- Zn (for Zn, in the basal plane, 513 to 691 K): diffusion prefactor D0 (experimental) 0.18 cm²/s
- Fe0.75Mn0.25 (γ, chemical interdiffusion coefficient, for Mn, 1283 to 1523 K): diffusion prefactor D0 (experimental) 2.83 cm²/s